Measured properties

formula & method & second-harmonic coefficient [pm/V] \\
\hline
KNbO3 (at 1064 nm, orthorhombic, d33) & experiment & 20.6 \\
KTiOAsO4 (at 1064 nm, d31, relative to KTP) & experiment & 2.9 \\
InP (at 1058 nm, cubic, d14) & experiment & 167 \\
KH2PO4 (I-42d, at 1064 nm, d25) & experiment & 0.39 \\
BaB2O4 (at 1064 nm, d22) & experiment & 2.3 \\
LiNbO3 (at 1152 nm, trigonal, d31) & experiment & -5.14 \\
PbNb4O11 (at 1064.2 nm, d33, point group mm2) & experiment & -8.88 \\
LiIO3 (d31) & experiment & 3.9 \\
KNbO3 (orthorhombic, d31) & experiment & 11.3 \\
LiNbO3 (R3c, d31) & experiment & -4.3 \\
Ag3AsS3 (at 10600 nm, proustite, d15) & experiment & 11.3 \\
MgBaF4 (at 1064 nm, d24, relative to d11 of SiO2) & experiment & 0.021 \\